Experimental results

Experiment gives MnS (face-centred cubic) a unit cell of a = 5.224 Å.

Experiment gives CsBiNb2O7 (Dion-Jacobson) a unit cell of a = 5.495 Å, b = 5.423 Å, c = 11.377 Å.

Experiments find that HgBa2Ca3Cu4O10 (Hg-1234) has a unit cell of a = 3.85 Å, c = 18.97 Å.

Experiment gives Th (α fcc) a unit cell of a = 5.087 Å.

Experiments find that Pb24Ag0.2Sn8.8Sb7.8Fe3.74S55.6 (potosiite, Q component of misfit layer structure) has a unit cell of b = 5.84 Å.

Experiments find that Sm2(SO4)3(H2O)8 has a unit cell of a = 13.63 Å, b = 6.802 Å, c = 18.41 Å.

Experiments find that AlCo (Pm-3m, β, CsCl type) has a unit cell of a = 2.864 Å.

Experiments find that Al2O3 (300 K) has a unit cell of a = 4.758 Å, c = 12.991 Å.